The energy gap is 2.4 eV for cerium sesquioxide, 0 eV for CeMgZn2, 0 eV for CeInPt4, 0 eV for Ce4Sb3, 0.08 eV for CeRu4P12 and 1.2 eV for cerium sesquitelluride.